Measured properties

| composition | bulk plasmon energy [eV], lab-measured |
|---|---|
| Li | 7.08 |
| C (P63/mmc, graphite, π plasmon, from optical energy-loss function) | 7 |
| Sn (solid) | 13.7 |
| ZnS | 17 |
| Cd (plasma radiation peak under electron bombardment, not energy loss) | 9.1 |
| C (graphite, pi + sigma electron plasmon, q perpendicular to c, in the basal plane) | 27 |
| Pb (averaged over plasmon momenta, slightly above long-wavelength limit) | 14 |
| C (diamond, approximate centre of broad peak) | 34 |
| FeTi | 22 |
| C (graphite, pi + sigma electron plasmon, broad peak) | 25 |
| Mg | 10.61 |
| Cr2AlC | 21.7 |
| Ge (crystalline) | 16.2 |
| Ge (most intense loss band) | 17 |
| C (graphite, pi plasmon only) | 6.5 |
| SnO2 (film, valence band plasmon, broad peak) | 18 |
| GaN (film) | 19.15 |
| Si | 16.5 |
| HfO2 (film, ALD film) | 14.5 |
| Rh (Fm-3m, fcc, low-energy volume plasmon, another lies higher) | 8.7 |
| GeSe (bulk, experimental plasma frequency) | 17.3 |
| Ge (crystalline) | 15.6 |
| C (Fd-3m, diamond, loss maximum after inelastic background subtraction) | 31.2 |
| C (Fd-3m, diamond) | 33 |
| Si (crystalline) | 16.5 |
| InSb | 12 |
| CdS | 18.5 |
| YBa2Cu4O8 (polycrystal, 124, 298 K) | 24.9 |
| InP (298 K) | 13.8 |
| Si ((111) face, clean 7x7 surface, 100 eV primary electrons) | 17.3 |
| K (film, from p-polarized light transmission minimum, not energy loss, 77 K) | 3.78 |
| MgF2 | 24.6 |